Laboratory data

[experimental] RbNiF3 (hexagonal BaTiO3 type, Rb(I) site, mean of 12 distances, for Rb-F): bond length = 2.98 Å
[experimental] Cu2Pb5(SO4)3(CO3)(OH)6 (Pmn21, caledonite, shortest C-O, for C-O): bond length = 1.27 Å
[experimental] Gd2IC (P63/mmc, for Gd-C): bond length = 2.545 Å
[experimental] Fe1.97Mn0.03O3 (powder, γ (spinel-related), around octahedral Mn dopant; fine-particle powder, for Mn-O): bond length = 1.95 Å
[experimental] Cs2NaInF6 (Fm-3m, K2NaCrF6 type, for Cs-F): bond length = 3.154 Å
[experimental] Cd (hcp, for Cd-Cd): bond length = 2.97 Å
[experimental] RhAs3 (Im-3, skutterudite, shorter side of pnicogen rectangle, for As-As): bond length = 2.468 Å
[experimental] Ge (deduced from lattice constant, for Ge-Ge): bond length = 2.45 Å
[experimental] RbSn2Br5 (shortest of four Sn-X bonds, for Sn-Br): bond length = 2.76 Å
[experimental] UO3 (Pm-3m, δ (ReO3 type), regular octahedral, crystal composition UO2.8, for U-O): bond length = 2.07 Å
[experimental] BaCrO3 (R-3m, 27R, Cr(2)-O(2), for Cr-O): bond length = 1.983 Å
[experimental] CsHSeO4 (mean, Se-OH bond, O is hydrogen donor and metal-coordinated, for Se-O): bond length = 1.711 Å
[experimental] NH4LiSO4 (phase II, S-O(4), uncorrected for thermal motion, for S-O, 298 K): bond length = 1.46 Å
[experimental] Ca3Cr2Si3O12 (uvarovite, mean over octahedral site, for Cr-O): bond length = 1.985 Å
[experimental] Na2Tl (oC48, for Tl-Tl): bond length = 3.18 Å
[experimental] Rb (Im-3m, bcc, for Rb-Rb, 100 K): bond length = 4.88 Å
[experimental] Pb2O(SO4) (C2/m, lanarkite, shortest Pb-O, for Pb-O): bond length = 2.3 Å
[experimental] K2PtCl4 (P4/mmm, K2PtCl4 type, for Pt-Cl): bond length = 2.32 Å
[experimental] (H(H2O)2)2Tc8Br14 (P21/c, terminal and bridging Br, for Tc-Br): bond length = 2.52 Å
[experimental] Mn3SnC (cubic, longer bonds, 0.33 of distribution, for Mn-C, 298 K): bond length = 2.032 Å
[experimental] VO (mean metal-ligand distance, 6-coordinate, for V-O): bond length = 2.05 Å
[experimental] La0.85Sr0.15FeO3 (orthorhombic perovskite, Fe-O1 bond, for Fe-O): bond length = 1.9825 Å
[experimental] MnWO4 (P2/c, NiWO4 type, shortest of three distances, for Mn-O): bond length = 2.12 Å
[experimental] FeS2 (P1, pyrite, for S-S): bond length = 2.16 Å